Laboratory data

## ZrS3 (ZrSe3 type)
Experimental results
monoclinic angle β: 97.28 °